Experimental results

## ZnS (at 3 GHz, 295 K)
Experimental results
refractive index: 2.89